Reported measurements

Fe (0 K) by measurement -> saturation magnetisation 2.17 T